{"formula": "Dy2Fe17N2.8 (298 K)", "source": "measured", "saturation magnetisation [T]": 1.15}
{"formula": "Eu3Fe5O12 (Ia-3d, garnet, 300 K)", "source": "measured", "saturation magnetisation [T]": 0.1172}
{"formula": "Fe3O4 (Fd-3m, film, inverse spinel, evaporated or sputtered, typical value)", "source": "measured", "saturation magnetisation [T]": 0.503}
{"formula": "Fe (commercial low-carbon soft iron)", "source": "measured", "saturation magnetisation [T]": 2.15}
{"formula": "Fe3O4 (magnetite)", "source": "measured", "saturation magnetisation [T]": 0.666}
{"formula": "Ni0.81Fe0.19 (film, electroplated Permalloy)", "source": "measured", "saturation magnetisation [T]": 1}
{"formula": "La0.06Lu0.39Y1.52Pb0.01Ca1.02Ge1.02Fe3.97Pt0.01O12 (film, garnet, 298 K)", "source": "measured", "saturation magnetisation [T]": 0.0145}
{"formula": "Co (saturation flux density, 99.8% pure)", "source": "measured", "saturation magnetisation [T]": 1.79}